Cd0.85Mn0.15Te (film, In-doped MBE film, approximate value and composition, Hall, 298 K) | measured | electron mobility 350 cm²/(V s)
CdS0.41Te0.59 (film, 3.2e+15 carriers per cm³, n-type, co-sputtered film, Hall) | measured | electron mobility 25.2 cm²/(V s)